Reported measurements

## AlN (ceramic, porosity below 0.3%, 300 K)
Experimental results
density: 3250 kg/m³

## Cl2 (solid, solid just below freezing point)
Experimental results
density: 2030 kg/m³

## Ba (bcc)
Experimental results
density: 3594 kg/m³

## LiF (298 K)
Experimental results
density: 2601 kg/m³

## ZrN (theoretical, fully dense)
Experimental results
density: 7290 kg/m³

## C (graphite, 293 K)
Experimental results
density: 2230 kg/m³

## CoFe2O4 (literature input to plate model)
Experimental results
density: 5300 kg/m³

## ZnO (hexagonal)
Experimental results
density: 5606 kg/m³

## PbS (cubic)
Experimental results
density: 7500 kg/m³

## CO2 (dry ice)
Experimental results
density: 1560 kg/m³

## Ti3SiC2 (P63/mmc)
Experimental results
density: 4520 kg/m³

## Cr2O3 (R-3c, corundum)
Experimental results
density: 5220 kg/m³

## Zr (1000 K)
Experimental results
density: 6400 kg/m³

## W (298 K)
Experimental results
density: 19254 kg/m³

## Sb (at STP)
Experimental results
density: 6690 kg/m³

## Au (approximate, 293 K)
Experimental results
density: 19300 kg/m³

## Zn2Sm8(SiO4)6O2 (P63/m)
Experimental results
density: 5960 kg/m³

## SiO2 (amorphous)
Experimental results
density: 2194 kg/m³

## PbO (yellow, 298 K)
Experimental results
density: 9640 kg/m³

## Al2O3 (ceramic, cutting tool ceramic, 293 K)
Experimental results
density: 3900 kg/m³

## Th2N3 (P-3m1, hexagonal, La2O3 type)
Experimental results
density: 10400 kg/m³

## BeB2 (hexagonal)
Experimental results
density: 2420 kg/m³

## Al2O3 (R-3c, sapphire, 500 K)
Experimental results
density: 3950 kg/m³

## Pr(OH)3 (P63/m, hexagonal)
Experimental results
density: 4730 kg/m³

## Fe (approximate, 293 K)
Experimental results
density: 7900 kg/m³

## Ag (at STP)
Experimental results
density: 10500 kg/m³

## Pb (fcc, solid at the melting point)
Experimental results
density: 11020 kg/m³

## WN
Experimental results
density: 15940 kg/m³

## Ce (300 K)
Experimental results
density: 6860 kg/m³

## ScMnO3 (P63cm)
Experimental results
density: 4350 kg/m³

## La4W3O15 (P42/nmc)
Experimental results
density: 7160 kg/m³

## Al6Si2O13 (mullite)
Experimental results
density: 3000 kg/m³